Band gap
- Ti0.625Mo0.375: 0 eV
- molybdenum digermanide: 0 eV